Task: give the experimental result for Cu60Zr40 (amorphous, melt-spun wire, 100-160 um diameter).
Answer: Vickers hardness 440 kgf/mm²

Q: What Vickers hardness has been measured for Nb2N (approximate, bulk or coating)?
A: 1720 kgf/mm².

Q: What Vickers hardness has been measured for Cr (polycrystal, extruded, annealed at 1100 C)?
A: 110 kgf/mm².

Task: give the experimental result for Fe0.71Ni0.29 (polycrystal, annealed strip).
Answer: Vickers hardness 110 kgf/mm²